Experimental results

compound & method & bond length [Å] \\
\hline
NiAs2 (r, pararammelsbergite type, for As-As, 298 K) & experiment & 2.46 \\